Co(NH3)4(NO2)2NO3 (cis isomer, middle principal value) was studied experimentally, and its refractive index equals 1.68.